Reported measurements

Tl (α, hcp) was studied experimentally, and its unit cell equals a = 3.438 Å, c = 5.478 Å.
GdFe9Ti2 (CeMn6Ni5 type) was studied experimentally, and its unit cell equals a = 8.238 Å, c = 4.821 Å.
As measured, Cu26Ta2Ge5.5S32 (ceramic, cubic, hot-pressed at 750 C, nominal composition) is found to have a unit cell of a = 10.712 Å.
Pu (ε, bcc) was studied experimentally, and its unit cell equals a = 3.638 Å.
V3Fe3C (Fd-3m, eta (filled Ti2Ni type)) was studied experimentally, and its unit cell equals a = 10.877 Å.
As measured, AgPb3MnSb5S12 (uchucchacuaite, monoclinic, second sample) is found to have a unit cell of a = 19.346 Å, b = 12.725 Å, c = 8.747 Å.
As measured, Li0.5Fe2Cr0.5O4 (spinel) is found to have a unit cell of a = 8.306 Å.
B4C (R-3m, powder, 293 K) was studied experimentally, and its unit cell equals a = 5.586 Å.
(K0.9Na0.06Rb0.05)2(Al1.3Li1.7)2(Al0.64Si3.4)2O20((OH)0.25F0.75)4 (lepidolite 1M) was studied experimentally, and its unit cell equals a = 5.2 Å, b = 9.01 Å, c = 10.09 Å.
CuO (monoclinic) was studied experimentally, and its unit cell equals a = 4.65 Å, b = 3.41 Å, c = 5.11 Å.
BeK4As2 (R-3m) was studied experimentally, and its unit cell equals a = 5.681 Å, c = 25.8 Å.
As measured, Sc (α, hcp) is found to have a unit cell of a = 3.309 Å, c = 5.273 Å.
As measured, H3PO4 (monoclinic, 298 K) is found to have a unit cell of c = 11.62 Å.
MnCl2 (R-3m, CdCl2 type, 298 K) was studied experimentally, and its unit cell equals a = 3.709 Å, c = 17.59 Å.
NiSe2 (cP12) was studied experimentally, and its unit cell equals a = 5.96 Å.
BeZrSi (hexagonal) was studied experimentally, and its unit cell equals a = 3.71 Å, c = 7.19 Å.
As measured, Nb0.33Os0.67 (I-43m, α-Mn) is found to have a unit cell of a = 9.655 Å.
La0.7Sr0.3CoO3 (ceramic, rhombohedral perovskite (hexagonal axes), oxygen content nominal, 3-delta) was studied experimentally, and its unit cell equals a = 5.437 Å, c = 13.193 Å.
As measured, Sr4OCl6 (hexagonal) is found to have a unit cell of a = 9.44 Å, c = 7.18 Å.
Nb3SiTe6 (orthorhombic) was studied experimentally, and its unit cell equals a = 6.353 Å, b = 13.938 Å, c = 11.507 Å.
Hg (β, body-centred tetragonal) was studied experimentally, and its unit cell equals a = 3.995 Å, c = 2.825 Å.
As measured, ThTl3 (Pm-3m, L1_2) is found to have a unit cell of a = 4.751 Å.
As measured, KAgSe (P4/nmm, PbFCl type) is found to have a unit cell of a = 4.52 Å, c = 7.59 Å.
Ba3Zn1.6Mn0.4Fe24O41 (P63/mmc, ceramic, Z-type hexaferrite, 298 K) was studied experimentally, and its unit cell equals a = 5.89 Å, c = 52.34 Å.
As measured, Rb2GeF6 is found to have a unit cell of a = 5.83 Å, c = 4.8 Å.
As measured, YH2.19 (Fm-3m, BiF3 type) is found to have a unit cell of a = 5.2 Å.
As measured, La3AlN (cubic, nitrogen-deficient) is found to have a unit cell of a = 5.07 Å.
YAl3(BO3)4 was studied experimentally, and its unit cell equals a = 9.287 Å.
As measured, AlNbO4 is found to have a unit cell of a = 12.151 Å, b = 3.735 Å, c = 6.486 Å.
As measured, HgGa2Te4 (F-43m, zincblende) is found to have a unit cell of a = 6.017 Å.
As measured, Na0.32WO3 (Pm-3m, perovskite) is found to have a unit cell of a = 3.81 Å.
As measured, PbZrO3 (orthorhombic perovskite) is found to have a unit cell of a = 5.882 Å, b = 11.781 Å, c = 8.229 Å.